Laboratory data

- CaF2 (mean index, visible light): refractive index (measured) 1.43
- GaP (film, at 700 nm): refractive index (measured) 3.24
- LiKSO4 (at 656 nm, in the basal plane): refractive index (measured) 1.4697
- SiO (film, representative value for 1-8 um): refractive index (measured) 1.7
- U(MoO4)2(OH)2(H2O)2 (at 589 nm, iriginite, least principal value): refractive index (measured) 1.73
- K3Li2Nb5O15 (at 625 nm, in the basal plane, 298 K): refractive index (measured) 2.2799
- Ca4Si2O6(CO3)(OH)2 (at 589 nm, fukalite, middle principal value): refractive index (measured) 1.605
- Y3Ga5O12 (at 633 nm): refractive index (measured) 1.93
- KGd(WO4)2 (at 1064 nm, monoclinic, greatest principal value): refractive index (measured) 2.06
- CePO4 (at 589 nm, middle principal value): refractive index (measured) 1.794
- CaSO4 (Cmcm, at 656.3 nm, anhydrite, least principal value): refractive index (measured) 1.5677
- Gd3Ga5O12 (at 589 nm, garnet, approximate): refractive index (measured) 1.97
- YAlO3 (at 1064 nm, Nd-doped laser crystal, along b): refractive index (measured) 1.913
- KCo(NH3)2(NO2)4 (at 589 nm, least principal value): refractive index (measured) 1.702
- TlBr0.457I0.543 (at 577 nm, 268 K): refractive index (measured) 2.6352
- Al4Si4O10(OH)8 (at 589 nm, kaolinite, least principal value): refractive index (measured) 1.549